Values from experiment

| formula | resistivity [μΩ cm], measured |
|---|---|
| Eu (ideal, residual resistivity subtracted, 150 K) | 75 |
| Au0.911Pd0.089 (polycrystal, 400 K) | 6.17 |
| Pd (fcc) | 10.75 |
| Ni60Fe10Co30 (298 K) | 18 |
| NdO (Fm-3m, NaCl type, 300 K) | 70 |
| ZrB2 (P6/mmm, C32, 293 K) | 9 |
| WSi2 (along [110], 293 K) | 11.9 |
| Mg | 4.4444 |
| Cu0.664Zn0.336 (brass, composition taken as weight percent, 273 K) | 6.29 |
| Pt0.908Ru0.092 (293 K) | 30 |
| Cu0.9903Zn0.0097 (273 K) | 1.84 |
| Cu (RRR = 100, approximate value, 90 K) | 0.3 |
| Ga (solid at melting point, mean over directions, 303 K) | 15.4 |
| Sn (printed as conductivity) | 10.9 |
| SN (polymeric (SN)x, along chain direction) | 250 |
| Au0.087Pd0.913 (15 wt% Au, 350 K) | 17.8 |
| Fe (purified iron, impurities below 0.05%) | 10 |
| Ni (solid at melting point, 1727 K) | 65.4 |
| Mo (electrode-grade molybdenum, 1773 K) | 43 |
| Cu0.284Ni0.716 (30 wt% Cu, 400 K) | 45.4 |
| Al (bulk) | 2.7 |
| (Ca80Al20)98.7Au1.3 (amorphous, metallic glass) | 159 |
| Pt0.916W0.084 (strain-gauge alloy, 8% W taken as weight percent) | 68 |
| Cu0.978Ni0.022 (composition converted from weight percent) | 4.99 |
| Ti (film, lowest reported thin-film value, 295 K) | 48 |
| Co2Cr0.6Fe0.4Al (Pm-3m, film, B2, epitaxial (001) on MgO) | 195 |
| MgB2 (polycrystal, wire made by Mg diffusion into B fibre, about 90% dense, 298 K) | 9.6 |
| Ag (film, electrodeposited, no additive) | 1.59 |
| Nb0.5W0.5 (arc-cast) | 35 |
| W | 5.34 |
| PtSi (film, approximate, thin film) | 28 |
| Pt0.900W0.100 (solid-solution alloy, composition converted from wt%) | 76 |